Experimental results

Q: What density has been measured for (NH4)2Ce(NO3)6 (P21/c, monoclinic)?
A: 2.49 g/cm³.

Q: What density has been measured for GaSb (F-43m, zinc blende, 300 K)?
A: 5.6146 g/cm³.